TiO2 (isothermal, Birch-Murnaghan fit with K' fixed at 4.0) | measured | bulk modulus 203 GPa
BaFe1.95Cr0.05As2 (tetragonal, Birch-Murnaghan fit with B0' = 4.0, 298 K) | measured | bulk modulus 57.4 GPa